Experimental results

Researchers measured Ti (heat of condensation) and found that its cohesive energy is 4.86 eV per atom.
When Ni is measured, the cohesive energy is 4.46 eV per atom.
When NaCl (Fm-3m, rock-salt) is measured, the cohesive energy is 3.25 eV per atom.
Researchers measured C (Fd-3m, diamond) and found that its cohesive energy is 7.35 eV per atom.
Researchers measured Pd (heat of sublimation to atoms) and found that its cohesive energy is 3.9 eV per atom.
When Tl (298 K) is measured, the cohesive energy is 1.86 eV per atom.
Researchers measured Ag (heat of sublimation) and found that its cohesive energy is 2.97 eV per atom.
When Rh (heat of sublimation) is measured, the cohesive energy is 5.98 eV per atom.
Researchers measured TiF3 and found that its cohesive energy is 5.36 eV per atom.
When Pb (heat of sublimation at 25 C, 298 K) is measured, the cohesive energy is 2.01 eV per atom.
When Ru (P63/mmc, hcp) is measured, the cohesive energy is 6.74 eV per atom.
When Ru (heat of sublimation to atoms) is measured, the cohesive energy is 6.7 eV per atom.
When Mn3O4 (rhombic, 0 K) is measured, the cohesive energy is 4.7658 eV per atom.
When Ag2Se is measured, the cohesive energy is 2.91 eV per atom.
When Fe (sublimation enthalpy) is measured, the cohesive energy is 4.13 eV per atom.
When Be is measured, the cohesive energy is 3.31 eV per atom.
Researchers measured Rh (sublimation energy) and found that its cohesive energy is 5.752 eV per atom.
When I2 (standard atomisation enthalpy at 298 K, 298.15 K) is measured, the cohesive energy is 1.105 eV per atom.
When W (Im-3m, bcc, extrapolated to 0 K) is measured, the cohesive energy is 8.9 eV per atom.
Researchers measured Ti (sublimation energy) and found that its cohesive energy is 4.855 eV per atom.
Researchers measured Cu (sublimation energy) and found that its cohesive energy is 3.49 eV per atom.
When TlCl3 is measured, the cohesive energy is 2.23 eV per atom.
When S (standard sublimation enthalpy) is measured, the cohesive energy is 2.87 eV per atom.
Researchers measured Hf (0 K) and found that its cohesive energy is 6.44 eV per atom.